{"formula": "Ti (L1 (2s), relative to Fermi level, for Ti)", "source": "lab-measured", "core-level binding energy [eV]": 558.4}
{"formula": "C (amorphous, film, amorphous carbon, 1s, for C)", "source": "lab-measured", "core-level binding energy [eV]": 284.6}
{"formula": "SnO2 (3d5/2, bulk SnO2, for Sn)", "source": "lab-measured", "core-level binding energy [eV]": 486.6}
{"formula": "MoS2 (film, Mo 3d5/2, Mo(IV) component, for Mo)", "source": "lab-measured", "core-level binding energy [eV]": 229.1}
{"formula": "Zn (3s, relative to Fermi level, for Zn)", "source": "lab-measured", "core-level binding energy [eV]": 139.8}
{"formula": "Cu0.9Pd0.1 (3d5/2, for Pd)", "source": "lab-measured", "core-level binding energy [eV]": 335.4}
{"formula": "Y0.95Ca0.05MnO3 (1s, C 1s at 284.8 eV, for O)", "source": "lab-measured", "core-level binding energy [eV]": 529.6}
{"formula": "Li2Si2O5 (polycrystal, orthorhombic, Si 2p, recovered after crystallization at 4 GPa, for Si)", "source": "lab-measured", "core-level binding energy [eV]": 102.55}